Task: give the experimental result for MnO (Fm-3m, rock-salt (B1)).
Answer: unit cell a = 4.444 Å

Q: What unit cell has been measured for Ba10Mg0.25Ta7.9O30 (P63mc, 10H perovskite)?
A: a = 5.811 Å, c = 23.885 Å.

Q: What unit cell has been measured for SmS (black (semiconducting))?
A: a = 5.97 Å.

Q: What unit cell has been measured for FeAl2(PO4)2(OH)3(H2O)7 (sigloite)?
A: c = 7.06 Å.

Q: What unit cell has been measured for NbC (Fm-3m, NaCl type)?
A: a = 4.44 Å.

Q: What unit cell has been measured for Rb2PuF6 (orthorhombic)?
A: a = 6.971 Å, b = 12.033 Å, c = 7.602 Å.

Task: give the experimental result for Mo2S3 (monoclinic).
Answer: unit cell a = 6.092 Å, b = 3.208 Å, c = 8.633 Å

Task: give the experimental result for TiCo2 (TiCo2(c), cubic).
Answer: unit cell a = 6.691 Å

Task: give the experimental result for TaC (cubic close-packed).
Answer: unit cell a = 4.454 Å

Task: give the experimental result for Ag5Zn8 (I-43m, D8_2).
Answer: unit cell a = 9.351 Å

Q: What unit cell has been measured for CaSe (Fm-3m, NaCl type, 298 K)?
A: a = 5.916 Å.

Q: What unit cell has been measured for K2SO4 (Na2SO4(I) type, high-temperature hexagonal phase)?
A: a = 5.851 Å, c = 8.03 Å.

Task: give the experimental result for RbGa(SO4)2(H2O)12 (Pa-3, α-alum).
Answer: unit cell a = 12.27 Å

Task: give the experimental result for CrO2 (P42/mnm, rutile).
Answer: unit cell a = 4.421 Å

Task: give the experimental result for Hf3P2 (anti-Sb2S3 type).
Answer: unit cell a = 10.138 Å, b = 3.578 Å, c = 9.881 Å

Task: give the experimental result for NbB (TlI type, Amma setting).
Answer: unit cell a = 3.17 Å, b = 3.3 Å, c = 8.72 Å

Task: give the experimental result for Al4(PO4)3(OH)3 (trolleite).
Answer: unit cell a = 18.894 Å, b = 7.161 Å, c = 7.162 Å

Task: give the experimental result for LiH (Fm-3m, rock-salt, deuteride, 6LiD isotopic composition, 152 K).
Answer: unit cell a = 4.054 Å

Q: What unit cell has been measured for CrPO4(H2O)6 (monoclinic)?
A: a = 23.473 Å, b = 6.89 Å, c = 9.882 Å.

Q: What unit cell has been measured for YbBa2Cu3O7 (123, O7-delta)?
A: a = 3.871 Å, b = 3.802 Å, c = 11.658 Å.

Task: give the experimental result for Pu6Co7Ga21 (P4/mbm, Ho6Co7Ga21 type).
Answer: unit cell a = 16.78 Å, c = 4.196 Å

Task: give the experimental result for Bi0.01WO3 (powder, orthorhombic, WO3-like, nominal composition).
Answer: unit cell a = 7.37 Å, b = 7.48 Å, c = 3.856 Å

Q: What unit cell has been measured for BiCoO3 (tetragonal perovskite, 300 K)?
A: a = 3.729 Å, c = 4.724 Å.

Q: What unit cell has been measured for Pm2O3 (P-3m1, A-type hexagonal)?
A: a = 3.802 Å, c = 5.954 Å.

Q: What unit cell has been measured for KC16?
A: a = 4.95 Å, c = 17.49 Å.

Task: give the experimental result for Ba2SrIn2O6 (I4/mmm, La2SrCu2O6 type).
Answer: unit cell a = 4.168 Å, c = 21.29 Å

Task: give the experimental result for LiSn (I41/amd, β).
Answer: unit cell a = 4.387 Å, c = 25.511 Å

Task: give the experimental result for Fe2O3 (R-3c, hematite, bulk).
Answer: unit cell a = 5.032 Å, c = 13.737 Å

Q: What unit cell has been measured for SiO2 (quartz)?
A: a = 4.914 Å, c = 5.405 Å.

Q: What unit cell has been measured for La0.6Ba0.4Fe0.08Mn0.92O3 (R-3c, powder, rhombohedral perovskite)?
A: a = 5.532 Å, c = 13.552 Å.

Task: give the experimental result for K.
Answer: unit cell a = 5.344 Å

Task: give the experimental result for Be2C (Fm-3m, CaF2 type).
Answer: unit cell a = 4.35 Å